chromium silicon telluride (CrSiTe3)
Band gap: 0.4 eV

AuTeI
Band gap: 0.9 eV